Experimental results

formula	activation energy of diffusion (measured) [kcal/mol]
Cu (infinite dilution, for Ni)	56.5